As measured, SrRuO3 (easy-axis anisotropy constant) is found to have a magnetic anisotropy constant of 0.2 MJ/m³.
Fe2.96Ti0.04O4 (Fd-3m, spinel, K1, 298 K) was studied experimentally, and its magnetic anisotropy constant equals -0.019 MJ/m³.
As measured, LuFe4B is found to have a magnetic anisotropy constant of 0.56 MJ/m³.
Fe3C (Pnma, cementite, magnetocrystalline anisotropy energy, easy axis c, hard axis a, 5 K) was studied experimentally, and its magnetic anisotropy constant equals 0.334 MJ/m³.
As measured, Ga0.757Fe2.224O4 (K1, 200 K) is found to have a magnetic anisotropy constant of -0.00757 MJ/m³.
As measured, BaZn2Fe16O27 (W-type hexagonal ferrite (Zn2W), K1, uniaxial) is found to have a magnetic anisotropy constant of 0.18 MJ/m³.
As measured, BaNi0.5ZnFe16.5O27 (W-type, K1, 293 K) is found to have a magnetic anisotropy constant of 0.16 MJ/m³.
Gd19.5Dy5.5Fe75 (amorphous, film, uniaxial anisotropy Ku of thin film, 298 K) was studied experimentally, and its magnetic anisotropy constant equals 0.08 MJ/m³.
As measured, Li0.5Fe2.5O4 is found to have a magnetic anisotropy constant of -0.0085 MJ/m³.
Co67.0Gd10.5Mo14.5Ar8.0 (amorphous, film, uniaxial film anisotropy Ku, RF bias sputtered, 298 K) was studied experimentally, and its magnetic anisotropy constant equals 0.0035 MJ/m³.
As measured, MgFe2O4 (cubic ferrite, 293 K) is found to have a magnetic anisotropy constant of -0.0025 MJ/m³.
As measured, Ni3Mn (Pm-3m, L1_2) is found to have a magnetic anisotropy constant of 0.03 MJ/m³.
As measured, Mn0.15Zn0.19Fe2.66O4 (200 K) is found to have a magnetic anisotropy constant of -0.0218 MJ/m³.
Fe0.157Co0.247Ni0.596 (K1; composition converted from mass %, 473 K) was studied experimentally, and its magnetic anisotropy constant equals -0.001 MJ/m³.
Bi3Fe5O12 (film, garnet, cubic K1, epitaxial (111) film on NGSGG) was studied experimentally, and its magnetic anisotropy constant equals -0.000714 MJ/m³.
As measured, Bi0.4Ca2.6Fe3.6V1.3In0.1O12 (garnet, 293 K) is found to have a magnetic anisotropy constant of -0.0001 MJ/m³.
Fe0.15Co0.25Ni0.60 (Fm-3m, fcc, K1; alloy percentages not stated as at.% or wt.%, 295 K) was studied experimentally, and its magnetic anisotropy constant equals -0.00264 MJ/m³.
As measured, Fe0.65Co0.35 (298 K) is found to have a magnetic anisotropy constant of 0.018 MJ/m³.
Co (P63/mmc, hcp, approximate magnetocrystalline anisotropy constant) was studied experimentally, and its magnetic anisotropy constant equals 0.5 MJ/m³.
CrTe (4 K) was studied experimentally, and its magnetic anisotropy constant equals 0.55 MJ/m³.
As measured, Fe0.20Co0.15Ni0.65 (Fm-3m, fcc, K1; alloy percentages not stated as at.% or wt.%, 671 K) is found to have a magnetic anisotropy constant of -0.00032 MJ/m³.
Co0.25Ni0.5Fe0.25 (nominal composition, 298 K) was studied experimentally, and its magnetic anisotropy constant equals 0.0004 MJ/m³.
As measured, Y3Fe5O12 (Ia-3d, garnet, 300 K) is found to have a magnetic anisotropy constant of -0.0005 MJ/m³.
As measured, Mn1.4Fe1.6O4 (1.4 K) is found to have a magnetic anisotropy constant of -0.04 MJ/m³.
As measured, Mn4N (film, antiperovskite, uniaxial Ku, perpendicular easy axis, epitaxial on MgO(001) or SrTiO3(001), demagnetization energy included, along c, 298 K) is found to have a magnetic anisotropy constant of 0.11 MJ/m³.
As measured, Fe2O3 (γ (maghemite), 298 K) is found to have a magnetic anisotropy constant of -0.005 MJ/m³.
As measured, Bi0.2Ca2.8Fe3.6V1.4O12 (garnet, 293 K) is found to have a magnetic anisotropy constant of -0.00011 MJ/m³.
Gd2Fe14B (P42/mnm, 298 K) was studied experimentally, and its magnetic anisotropy constant equals 0.72 MJ/m³.
As measured, BaCo2Fe16O27 (K1) is found to have a magnetic anisotropy constant of -0.4 MJ/m³.
As measured, Fe0.38Pt0.62 (P4/mmm, film, L1_0, Ku, partially ordered (S about 0.66), sputtered on MgO at 300 C) is found to have a magnetic anisotropy constant of 1.8 MJ/m³.
Ni (cubic, printed as magnitude, easy axis <111>, 298 K) was studied experimentally, and its magnetic anisotropy constant equals -0.005 MJ/m³.
Ni (K1 from magnitude only, higher anisotropy constants neglected, 408 K) was studied experimentally, and its magnetic anisotropy constant equals -0.00038 MJ/m³.